Reported measurements

When NH4H2PO4 (at 546 nm, r41, unclamped) is measured, the Pockels coefficient is 24.5 pm/V.
Researchers measured LiTaO3 (r13) and found that its Pockels coefficient is 7 pm/V.